composition	saturation magnetostriction (measured) [10⁻⁶]
Fe94.2Ga5.8 (value is (3/2) lambda100, not lambda100, along [100], 298 K)	79
Mn1.05Fe1.95O4 (along [100], 293 K)	-28
Gd (polycrystal, 200 K)	-7
TlMnF3 (Pm-3m, cubic perovskite, along [100], 4.2 K)	-3.2
Ni3Mn (ordered, along [111], 298 K)	-0.5
Fe3Ga (Im-3m, A2, 24-25 at% Ga, at 4 kOe, along [100])	140
Ni0.49Fe0.51	28
Co1.1Fe1.9O4 (along [100], 298 K)	-250